{"formula": "WC (powder)", "source": "experimental", "density [g/cm³]": 16}
{"formula": "SnO2 (P42/mnm, cassiterite)", "source": "experimental", "density [g/cm³]": 7}
{"formula": "SrFe12O19", "source": "experimental", "density [g/cm³]": 5.1}
{"formula": "FePO4 (P3121, α, trigonal, average of several determinations, 298 K)", "source": "experimental", "density [g/cm³]": 3}
{"formula": "Cu2FeSn3S8 (rhodostannite, tetragonal, calculated from lattice parameters)", "source": "experimental", "density [g/cm³]": 4.8}
{"formula": "AgI (P63mc, iodyrite, hexagonal, specific gravity of mineral, 298 K)", "source": "experimental", "density [g/cm³]": 5.7}
{"formula": "Pt (fcc, pure synthetic crystals)", "source": "experimental", "density [g/cm³]": 22}
{"formula": "B (powder, H-108 (hexagonal))", "source": "experimental", "density [g/cm³]": 2.4}
{"formula": "Nd2S3 (β)", "source": "experimental", "density [g/cm³]": 5.2}
{"formula": "Yb5Co4Ge10 (P4/mbm, X-ray density, 293 K)", "source": "experimental", "density [g/cm³]": 9.2}
{"formula": "BaTiO3 (phase II, calculated density, as from X-ray cell)", "source": "experimental", "density [g/cm³]": 6}
{"formula": "Ge (298 K)", "source": "experimental", "density [g/cm³]": 5.4}
{"formula": "Mg4Al2(OH)12(CO3)(H2O)3 (P6322, quintinite-2H)", "source": "experimental", "density [g/cm³]": 2.1}
{"formula": "Pr2Pb(SiSe4)2 (trigonal, calculated from X-ray cell)", "source": "experimental", "density [g/cm³]": 5.6}
{"formula": "W2C (β)", "source": "experimental", "density [g/cm³]": 17}
{"formula": "W (initial density of shock-wave sample, highest-density entry)", "source": "experimental", "density [g/cm³]": 19}
{"formula": "NaIO4", "source": "experimental", "density [g/cm³]": 4.2}
{"formula": "Y3Al5O12 (Ia-3d, garnet)", "source": "experimental", "density [g/cm³]": 4.6}
{"formula": "Fe3(PO4)2(OH)2 (P21/c, barbosalite)", "source": "experimental", "density [g/cm³]": 3.6}
{"formula": "ZrC (cubic, theoretical (fully dense))", "source": "experimental", "density [g/cm³]": 6.6}
{"formula": "Ge (printed as relative density)", "source": "experimental", "density [g/cm³]": 5.3}
{"formula": "H2SeO4 (288 K)", "source": "experimental", "density [g/cm³]": 3}
{"formula": "Rb10Zn4Sn4S17 (cubic, calculated from X-ray cell)", "source": "experimental", "density [g/cm³]": 3.4}
{"formula": "Al2PO4(OH)3 (C2/m, augelite, calculated from cell)", "source": "experimental", "density [g/cm³]": 2.7}